Values from experiment

## Si (first-order temperature coefficient, 298 K)
Experimental results
linear thermal expansion coefficient: 2.84 10⁻⁶/K

## C (P63/mmc, graphite, pseudo-crystal pyrolytic graphite, in the basal plane, 798 K)
Experimental results
linear thermal expansion coefficient: 0.4 10⁻⁶/K

## Al4.5Si1.5O9.75 (mullite, along b, 1273 to 1873 K)
Experimental results
linear thermal expansion coefficient: 9.3 10⁻⁶/K

## Al (Fm-3m, fcc, 303 to 573 K)
Experimental results
linear thermal expansion coefficient: 24.9 10⁻⁶/K

## NdS
Experimental results
linear thermal expansion coefficient: 14.3 10⁻⁶/K

## NiO (maximum near the Neel temperature, 523 K)
Experimental results
linear thermal expansion coefficient: 23 10⁻⁶/K

## Ta (at STP)
Experimental results
linear thermal expansion coefficient: 6.5 10⁻⁶/K

## CaAl2Si2O8 (anorthite)
Experimental results
linear thermal expansion coefficient: 4 10⁻⁶/K

## Y3Al5O12 (Ia-3d, garnet, doped with 1 at% Nd, along [110], 283 to 523 K)
Experimental results
linear thermal expansion coefficient: 7.7 10⁻⁶/K

## Al2O3 (sapphire, 60° orientation, 293 to 323 K)
Experimental results
linear thermal expansion coefficient: 5.8 10⁻⁶/K

## Mg
Experimental results
linear thermal expansion coefficient: 26.6 10⁻⁶/K

## Te (350 K)
Experimental results
linear thermal expansion coefficient: 18.5 10⁻⁶/K

## CO2 (solid, 73 K)
Experimental results
linear thermal expansion coefficient: 124 10⁻⁶/K

## Ag (1073 K)
Experimental results
linear thermal expansion coefficient: 26 10⁻⁶/K

## Be3Al2Si6O18 (ceramic, beryl, mean)
Experimental results
linear thermal expansion coefficient: 2 10⁻⁶/K

## Cu (Fm-3m, fcc, 99.95% pure, 293 K)
Experimental results
linear thermal expansion coefficient: 17 10⁻⁶/K

## Tb3Ga5O12 (Ia-3d, garnet)
Experimental results
linear thermal expansion coefficient: 9.4 10⁻⁶/K

## VC0.77 (cubic, 298 to 1273 K)
Experimental results
linear thermal expansion coefficient: 7.38 10⁻⁶/K

## Be3Al2Si6O18 (beryl, along c, 298 to 1073 K)
Experimental results
linear thermal expansion coefficient: -2.9 10⁻⁶/K

## Cr (near Néel anomaly, 293 K)
Experimental results
linear thermal expansion coefficient: 4.9 10⁻⁶/K

## Al2O3 (ceramic, not stated whether mean up to T, 1273 K)
Experimental results
linear thermal expansion coefficient: 8.6 10⁻⁶/K

## ZrC (mean from room temperature to an upper limit between 540 and 980 C)
Experimental results
linear thermal expansion coefficient: 6.66 10⁻⁶/K

## U (α, orthorhombic, along a, 298 to 398 K)
Experimental results
linear thermal expansion coefficient: 21.7 10⁻⁶/K

## Fe83B17 (amorphous, Invar behaviour, ferromagnetic state, 200 to 600 K)
Experimental results
linear thermal expansion coefficient: 0 10⁻⁶/K